For Cs₂TiI₂Br₄, the band gap is 1.38 eV. Another example is BiOBr, with a band gap of 2.75 eV.